Reported measurements

By experiment, one obtains for ThSiO4 (thorite) a unit cell of a = 7.12 Å, c = 6.32 Å.